Reported measurements

Ag (500 K) | measured | thermal conductivity 418.6 W/(m K)
LiCaAlF6 (P-31c, Cr-doped, in the basal plane) | measured | thermal conductivity 4.58 W/(m K)
Pt (10 K) | measured | thermal conductivity 1240 W/(m K)
Ni3Al (lattice part, derived from measured conductivity and resistivity of 24 and 25 at.% Al samples, 400 to 500 K) | measured | thermal conductivity 7.3 W/(m K)
Cu2GeS3 (high-temperature, 300 K) | measured | thermal conductivity 1.2 W/(m K)
Mo (mean over 0-100 C, 273 to 373 K) | measured | thermal conductivity 137 W/(m K)
Al2O3 (ceramic, 99% Al2O3 seal grade, density 3792 kg/m3) | measured | thermal conductivity 25.1 W/(m K)
Bi1.5Pb0.5Sr2.5Y0.5Co2O9 (ceramic, oxygen-deficient, O9-delta, 800 K) | measured | thermal conductivity 0.8 W/(m K)
Ag0.943Au0.057 | measured | thermal conductivity 197 W/(m K)
CuSO4(H2O)5 (273 K) | measured | thermal conductivity 2.26 W/(m K)
Pu0.973Ga0.027 (δ, 673 K) | measured | thermal conductivity 17.4 W/(m K)
La2.22Ca0.775Te4 (polycrystal, 6.7e+20 carriers per cm³, 300 K) | measured | thermal conductivity 1.54 W/(m K)
Cd | measured | thermal conductivity 90.4 W/(m K)
Si3N4 (ceramic, sintered with additives, highest of several additive systems) | measured | thermal conductivity 101.5 W/(m K)
Ni0.78Cr0.22 (approximate; composition converted from weight percent, 573 K) | measured | thermal conductivity 17 W/(m K)
Ni (fcc, 99.94% purity, 773 K) | measured | thermal conductivity 61.9 W/(m K)
MgO (filler material) | measured | thermal conductivity 36 W/(m K)
Ti (high-purity grade, 323 K) | measured | thermal conductivity 20.5 W/(m K)
Sb (highest-purity specimen, 100 K) | measured | thermal conductivity 48 W/(m K)
Au (291 K) | measured | thermal conductivity 292.5 W/(m K)
Cu0.581Ni0.419 (373 K) | measured | thermal conductivity 26.8 W/(m K)
ZnSnSb2 (F-43m, sphalerite, 300 K) | measured | thermal conductivity 7.6 W/(m K)
CsBr (318 K) | measured | thermal conductivity 0.92 W/(m K)
Re (hcp, in the basal plane, 800 K) | measured | thermal conductivity 49.1 W/(m K)